[experimental] Fe (alpha): magnetic order = ferromagnetic
[experimental] EuCo2P2: magnetic order = antiferromagnetic
[experimental] Ni (film, film on Cu, thicker than two atomic layers, 80 K): magnetic order = ferromagnetic
[experimental] MnCoSi (Pnma, TiNiSi type, helical, propagation vector along c): magnetic order = antiferromagnetic
[experimental] ErBa2Cu3O7 (Er moments, ferromagnetic chains coupled antiferromagnetically): magnetic order = antiferromagnetic
[experimental] CrSBr (Pmmn, bulk, A-type): magnetic order = antiferromagnetic
[experimental] CoFe2O4 (cubic ferrite): magnetic order = ferrimagnetic
[experimental] La0.83Sr0.13MnO2.98 (R-3c, rhombohedral perovskite): magnetic order = ferromagnetic
[experimental] YbFe2Si2: magnetic order = antiferromagnetic
[experimental] BiFeO3 (canted spin structure): magnetic order = antiferromagnetic
[experimental] EuGd2S4: magnetic order = ferromagnetic
[experimental] FeNb3S6: magnetic order = antiferromagnetic
[experimental] PrFe10SiC0.5 (I41/amd, BaCd11 type): magnetic order = ferromagnetic
[experimental] HoNi2B2C (powder, body-centered tetragonal, 2.2 K): magnetic order = antiferromagnetic
[experimental] RuSr2GdCu2O8 (Ru-1212, Ru sublattice, with weak ferromagnetism): magnetic order = antiferromagnetic
[experimental] FeF2 (body-centred tetragonal): magnetic order = antiferromagnetic